Measured properties

- Ca2ZnSi2O7 (hardystonite): linear thermal expansion coefficient (experimental) 11.2 10⁻⁶/K
- Pt0.85Ir0.15: linear thermal expansion coefficient (experimental) 8.1 10⁻⁶/K
- RbI (Fm-3m, NaCl structure, 298 K): linear thermal expansion coefficient (experimental) 39.7 10⁻⁶/K
- Po (273 to 373 K): linear thermal expansion coefficient (experimental) 24.4 10⁻⁶/K